When TiC (298.15 K) is measured, the formation enthalpy is -184.5 kJ/mol. Researchers measured FeCl2 (298.15 K) and found that its formation enthalpy is -341.79 kJ/mol.